Measured properties

By experiment, one obtains for HgSb4S8 (livingstonite, shortest bond, first Sb site, for Sb-S) a bond length of 2.5 Å.

By experiment, one obtains for DyCu2Si2 (I4/mmm, ThCr2Si2 type, for Cu-Si) a bond length of 2.4 Å.

By experiment, one obtains for La2CoMnO6 (double perovskite, mean over mixed Mn/Co site octahedron, for Mn-O, 298 K) a bond length of 2 Å.

Measurements on MgSiO3 (perovskite, average, 6-coordinated Si, for Si-O) yield a bond length of 1.8 Å.

By experiment, one obtains for GeO2 (amorphous, for Ge-O) a bond length of 1.7 Å.

By experiment, one obtains for Ce2S3 (I-43d, Th3P4 type, for Ce-S) a bond length of 3 Å.

Measurements on Sr2Fe0.97V0.03MoO6 (I4/m, powder, double perovskite, Mo-O(2), 4 bonds per octahedron, for Mo-O, 300 K) yield a bond length of 2 Å.

By experiment, one obtains for BePo (F-43m, sphalerite (B3), for Be-Po) a bond length of 2.5 Å.